Laboratory data

When TbAl4 (UAl4 type) is measured, the unit cell is a = 4.43 Å, b = 6.261 Å, c = 13.706 Å. When Cr(NH3)6Ni(H2O)6Cl5(NH4Cl)0.5 (Fd-3) is measured, the unit cell is a = 20.44 Å.